Values from experiment

- DyFeO3 (ceramic, perovskite, second phase in sintered Co-Dy ferrite): unit cell (experimental) c = 7.611 Å
- Ca10(Si3.14S2.94C0.08P0.02)O24((OH)1.12Cl0.316F0.05) (apatite, monoclinic, unique axis c): unit cell (experimental) a = 9.526 Å, b = 9.506 Å, c = 6.922 Å
- PbBi2S4 (galenobismutite): unit cell (experimental) b = 4.08 Å, c = 14.49 Å
- AlNi (cubic): unit cell (experimental) a = 2.887 Å
- Ag6Mo10O33 (triclinic cell): unit cell (experimental) a = 7.59 Å, b = 8.31 Å, c = 11.42 Å
- Cu3TbS3 (P-3, trigonal): unit cell (experimental) a = 3.888 Å, c = 6.382 Å
- Mn (I-43m, α, 299 K): unit cell (experimental) a = 8.91 Å
- Ba8Ga16Ge30 (clathrate type I, 298 K): unit cell (experimental) a = 10.785 Å
- NaBrO3 (gamma-irradiated to 10.01 Mrad): unit cell (experimental) a = 6.709 Å
- Ca12Al14O33 (cubic): unit cell (experimental) a = 11.95 Å
- BaLa0.0012Ti0.8Co0.2O3 (ceramic, hexagonal, oxygen-deficient, O3-delta with delta unspecified; minor Ba2TiO4 present): unit cell (experimental) a = 5.719 Å, c = 13.997 Å
- LaHg4 (cubic, small cell; tripled gamma-brass type cell also proposed): unit cell (experimental) a = 3.656 Å
- Cl2 (orthorhombic, 113 K): unit cell (experimental) a = 6.24 Å, b = 4.48 Å, c = 8.26 Å
- CdGeP2 (I-42d, chalcopyrite, 298 K): unit cell (experimental) a = 5.74 Å, c = 10.776 Å
- Ni9PbSbS8 (hrabákite, tetragonal): unit cell (experimental) a = 7.309 Å, c = 5.397 Å
- GeTe (R3m, rhombohedral, hexagonal axes): unit cell (experimental) a = 4.156 Å, c = 10.663 Å
- NpF3 (P63/mmc, LaF3 type (tysonite)): unit cell (experimental) c = 7.288 Å
- SrTiO3 (cubic perovskite): unit cell (experimental) a = 3.904 Å
- NdAuIn (P-62m, Fe2P type): unit cell (experimental) a = 7.719 Å, c = 4.124 Å
- Mo2C (hcp): unit cell (experimental) a = 3.008 Å, c = 4.734 Å
- Ti2Cu3 (P4/nmm, Ti2Cu3 type): unit cell (experimental) c = 13.962 Å
- BaSnF4 (powder, tetragonal, prepared by dry reaction at high temperature): unit cell (experimental) c = 11.336 Å
- TaSe2 (β, rhombohedral): unit cell (experimental) a = 3.429 Å, c = 19.1 Å
- Sr2FeO3F (K2NiF4 type): unit cell (experimental) a = 3.864 Å, c = 13.17 Å
- Li3N (α): unit cell (experimental) a = 3.648 Å, c = 3.875 Å
- (NH4)2Sc2UMo12O42(H2O)26: unit cell (experimental) a = 12 Å, b = 12.23 Å, c = 13.001 Å
- Ni2MnGa (modulated tetragonal martensite, low-temperature martensite, pseudo-cubic L2_1 axes): unit cell (experimental) a = 5.9 Å
- Mn2N0.98 (powder, ζ-Fe2N type, 290 K): unit cell (experimental) a = 5.668 Å, b = 4.909 Å, c = 4.537 Å
- KCuF3 (tetragonal distorted perovskite, smaller tetragonal cell, 78 K): unit cell (experimental) a = 4.121 Å, c = 3.911 Å
- Ga3Cs (I-4m2, Ga3Rb type): unit cell (experimental) c = 15.287 Å
- Rh5Si3 (orthorhombic): unit cell (experimental) a = 5.317 Å, b = 10.131 Å, c = 3.895 Å
- (NH4)17.6Na0.07K0.02Ca0.92Al19.58Si52.42O144(H2O)36.6 (stilbite, NH4-exchanged natural stilbite, hydrated, F2/m setting): unit cell (experimental) a = 13.632 Å, b = 18.235 Å, c = 17.896 Å